Laboratory data

Researchers measured SrWO4 (298 K) and found that its formation enthalpy is -1635 kJ/mol.